Reported measurements

Q: What elastic constant C44 has been measured for RbI (295 K)?
A: 2.8 GPa.

Q: What elastic constant C44 has been measured for La3Ga5SiO14 (langasite)?
A: 53.71 GPa.

Q: What elastic constant C44 has been measured for W (Im-3m, bcc, 298 K)?
A: 151.4 GPa.

Task: give the experimental result for TiB2 (P6/mmm, hexagonal).
Answer: elastic constant C44 260 GPa